{"formula": "Hf (atomisation enthalpy at 298.15 K, 298.15 K)", "source": "experimental", "cohesive energy [kJ/mol]": 619}
{"formula": "Pb (enthalpy of atomisation at 298 K, from standard state, 298 K)", "source": "experimental", "cohesive energy [kJ/mol]": 195.06}
{"formula": "Pd (sublimation enthalpy)", "source": "experimental", "cohesive energy [kJ/mol]": 378}
{"formula": "Ru (heat of sublimation at 25 C, 298 K)", "source": "experimental", "cohesive energy [kJ/mol]": 670}
{"formula": "Au (heat of atomization at 298 K, 298 K)", "source": "experimental", "cohesive energy [kJ/mol]": 345}
{"formula": "Ba (molar sublimation enthalpy)", "source": "experimental", "cohesive energy [kJ/mol]": 192}
{"formula": "SiO2 (α, 0 K)", "source": "experimental", "cohesive energy [kJ/mol]": 1851}
{"formula": "Ir (enthalpy of atomization at 298 K, 298 K)", "source": "experimental", "cohesive energy [kJ/mol]": 690}
{"formula": "Y (enthalpy of atomisation at 298.15 K, 298 K)", "source": "experimental", "cohesive energy [kJ/mol]": 420}
{"formula": "Dy (sublimation enthalpy)", "source": "experimental", "cohesive energy [kJ/mol]": 290}
{"formula": "Hg (solid)", "source": "experimental", "cohesive energy [kJ/mol]": 65}
{"formula": "Au (enthalpy of atomisation at 298 K, 298 K)", "source": "experimental", "cohesive energy [kJ/mol]": 368.8}